Reported measurements

| formula | hole mobility [m²/(V s)], experimental |
|---|---|
| ZnSe (highest value, Hall, 300 K) | 0.003 |
| GaP (intrinsic, 300 K) | 0.015 |
| Si (Fd-3m, diamond cubic, maximum, lightly doped limit, 300 K) | 0.047 |
| Ge (photoexcited holes under room-temperature background radiation, Cu-doped, donors 1.1e14, acceptors 2.5e15 cm-3, Hall, 4 K) | 9.8 |
| InP (F-43m, zincblende, highest reported value, Hall, 300 K) | 0.015 |
| Bi (along c, 77 K) | 2.1 |
| GaAs (F-43m, zincblende, highest value, Hall, 300 K) | 0.04 |
| PbSe (300 K) | 0.14 |
| Bi (in the basal plane, 80 K) | 12.4 |
| Si (Fd-3m, diamond, 77 K) | 1.1 |
| Ge (diamond cubic, intrinsic, 300 K) | 0.19 |
| Si (Fd-3m, diamond, pure, 77 K) | 1.1 |
| PbTe (77 K) | 2 |
| InAs (lightly doped, 298 K) | 0.05 |
| Ge (Fd-3m, diamond, 77 K) | 4.2 |
| ZnS | 0.005 |
| SiC (F-43m, β, zincblende, highest value, Hall, 300 K) | 0.002 |
| Hg0.85Mn0.15Te (77 K) | 0.05 |
| GaAs | 0.044 |
| C (graphite, approximate value, in the basal plane, 300 K) | 1 |
| Ge (photoexcited holes under room-temperature background radiation, Cu-doped, donors 2.2e14, acceptors 3.0e15 cm-3, Hall, 4 K) | 7.1 |
| Si (intrinsic, 77 K) | 1 |
| GaP (zincblende, 298 K) | 0.01 |
| Ge (77 K) | 4 |